Task: give the experimental result for NpRh3 (Pm-3m, AuCu3 type, for Np).
Answer: effective paramagnetic moment 3.6 μB

Task: give the experimental result for GdIn (tetragonal, for Gd).
Answer: effective paramagnetic moment 8.1 μB

Task: give the experimental result for Gd6Br7C2 (for Gd).
Answer: effective paramagnetic moment 7.92 μB

Q: What effective paramagnetic moment has been measured for Ni0.2Zn0.8Al2O4 (Fd-3m, spinel, quenched from 1473 K, for Ni)?
A: 3.45 μB.

Task: give the experimental result for Dy (powder, from Curie-Weiss region at higher temperatures, for Dy).
Answer: effective paramagnetic moment 10.9 μB

Q: What effective paramagnetic moment has been measured for Cs2CrOCl5 (K2PtCl6 type, for Cr, 298 K)?
A: 1.85 μB.

Task: give the experimental result for NdFeO3 (Pnma, for Nd).
Answer: effective paramagnetic moment 3.6 μB

Task: give the experimental result for K2RhF6 (K2GeF6 type, for Rh).
Answer: effective paramagnetic moment 1.97 μB

Task: give the experimental result for PuCl3 (P63/m, LaCl3 type, for Pu).
Answer: effective paramagnetic moment 1.1 μB

Task: give the experimental result for FeSO4 (for Fe).
Answer: effective paramagnetic moment 5.35 μB

Task: give the experimental result for Li0.1Mn0.9Se (Fm-3m, NaCl type, for Mn).
Answer: effective paramagnetic moment 4.76 μB

Task: give the experimental result for Ba2CrO4 (for Cr).
Answer: effective paramagnetic moment 2.82 μB

Task: give the experimental result for Dy2O3 (body-centred cubic, for Dy).
Answer: effective paramagnetic moment 10.5 μB

Task: give the experimental result for Ce3S4 (for Ce, 298 K).
Answer: effective paramagnetic moment 2.27 μB

Q: What effective paramagnetic moment has been measured for Pd0.955Mn0.045 (polycrystal, fit up to 40 K, for Mn)?
A: 8.4 μB.

Q: What effective paramagnetic moment has been measured for MnI2 (for Mn, 60 to 298 K)?
A: 5.88 μB.

Task: give the experimental result for K3Mn(CN)6 (for Mn, 300 K).
Answer: effective paramagnetic moment 3.5 μB

Q: What effective paramagnetic moment has been measured for Ho (paramagnetic state, for Ho, 298 K)?
A: 11.2 μB.

Task: give the experimental result for EuRu4Sb12 (Im-3, filled skutterudite, for Eu).
Answer: effective paramagnetic moment 7.2 μB

Task: give the experimental result for La12Fe57.5As41 (Pmmn, modified Curie-Weiss fit 150-300 K, 0.5 T parallel to ac plane, for Fe).
Answer: effective paramagnetic moment 1.13 μB

Q: What effective paramagnetic moment has been measured for Er2(SO4)3(H2O)8 (mean moment, for Er, 220 K)?
A: 9.338 μB.

Task: give the experimental result for TmFe4P12 (Im-3, filled skutterudite, for Tm).
Answer: effective paramagnetic moment 6.58 μB

Task: give the experimental result for CoF2 (for Co).
Answer: effective paramagnetic moment 5.12 μB

Task: give the experimental result for U0.7Gd0.3Ga2 (P6/mmm, AlB2 type, average over U and Gd atoms).
Answer: effective paramagnetic moment 4.1 μB

Q: What effective paramagnetic moment has been measured for Pu2O3 (apparent value at this temperature, for Pu, 298 K)?
A: 1 μB.

Q: What effective paramagnetic moment has been measured for AmO2 (Fm-3m, polycrystal, fluorite, higher-temperature Curie-Weiss region, for Am, 50 to 100 K)?
A: 1.5 μB.

Q: What effective paramagnetic moment has been measured for U3O8 (for U, 293 K)?
A: 1.59 μB.

Q: What effective paramagnetic moment has been measured for UAl2 (for U)?
A: 2.9 μB.

Task: give the experimental result for UB4 (P4/mbm, ThB4 type, for U).
Answer: effective paramagnetic moment 3.4 μB

Q: What effective paramagnetic moment has been measured for NpO2 (Fm-3m, CaF2 type, for Np)?
A: 2.7 μB.

Task: give the experimental result for Mg2VO4 (Fd-3m, spinel, from susceptibility at this temperature; annealed 48 h at 1000 C, for V, 195 K).
Answer: effective paramagnetic moment 1.29 μB

Task: give the experimental result for Sm3S4 (for Sm).
Answer: effective paramagnetic moment 2.4 μB